Laboratory data

[measured] Se (amorphous): shear modulus = 3.5 GPa
[measured] PbZr0.5Ti0.5O3 (ceramic, sample possibly porous): shear modulus = 30 GPa
[measured] UO2 (Fm-3m, fluorite): shear modulus = 75 GPa
[measured] Ge10As40Se50 (amorphous): shear modulus = 8.5 GPa
[measured] C (diamond, treated as isotropic solid): shear modulus = 536 GPa
[measured] Re: shear modulus = 178 GPa
[measured] Ni (polycrystal, fcc): shear modulus = 85.8 GPa
[measured] Ni (300 K): shear modulus = 71.6 GPa